{"formula": "Gd (extrapolated to 0 K, 0 K)", "source": "experimental", "saturation moment per atom [μB]": 7.56}
{"formula": "Mn3.352Cr0.648N0.838 (powder, perovskite type)", "source": "experimental", "saturation moment per atom [μB]": 0.101}
{"formula": "Er (at ~0 K, easy axis 30° to c)", "source": "experimental", "saturation moment per atom [μB]": 9.1}
{"formula": "Mg0.3Zn0.7Fe2O4", "source": "experimental", "saturation moment per atom [μB]": 0.414}